Laboratory data

Researchers measured Th (fcc, 298 K) and found that its standard entropy is 12.76 cal/(mol K).
Researchers measured Na5P3O10 (form II, 298 K) and found that its standard entropy is 87.37 cal/(mol K).
Researchers measured SeCl4 (298 K) and found that its standard entropy is 46.5 cal/(mol K).
When Be (298 K) is measured, the standard entropy is 2.3 cal/(mol K).
Researchers measured CaCO3 (Pnma, aragonite, 298 K) and found that its standard entropy is 21.56 cal/(mol K).
Researchers measured Hg2Br2 (298 K) and found that its standard entropy is 50.9 cal/(mol K).
Researchers measured CeO2 (cerianite, 298 K) and found that its standard entropy is 14.89 cal/(mol K).
When OsO4 (298 K) is measured, the standard entropy is 32.7 cal/(mol K).
Researchers measured TiC (S(298.15 K) - S(0 K), zero-point entropy not included, 298.15 K) and found that its standard entropy is 5.79 cal/(mol K).
When W (298.15 K) is measured, the standard entropy is 7.806 cal/(mol K).
When FeSe2 (ferroselite, 298 K) is measured, the standard entropy is 20.76 cal/(mol K).
Researchers measured PdCl2 (orthorhombic, 298 K) and found that its standard entropy is 24.8 cal/(mol K).